NbC0.82 (load 50 g) by measurement -> microindentation hardness 2620 kgf/mm²